Experimental results

[measured] Mn2Mo3O8 (P63mc, Zn2Mo3O8 type, hexagonal): unit cell = a = 5.795 Å
[measured] Hg2I2 (I4/mmm, D3_1 type): unit cell = a = 4.933 Å, c = 11.633 Å
[measured] AgLu (Pm-3m, CsCl type, 298 K): unit cell = a = 3.54 Å
[measured] YS (cubic): unit cell = a = 5.496 Å
[measured] TiSe1.2Te0.8: unit cell = a = 3.623 Å, c = 6.236 Å
[measured] Rb3ThF7 (Fm-3m, cubic): unit cell = a = 9.62 Å
[measured] K3H(H2P2O7)2: unit cell = a = 17.19 Å, b = 8.975 Å, c = 10.921 Å
[measured] Sm2Pb(SiSe4)2 (trigonal): unit cell = a = 9.262 Å, c = 27.487 Å